Table 3. Energy gap of some solids
Material	$E_g$ (eV)
V5Ge3	0
Y3Ru4Ge13	0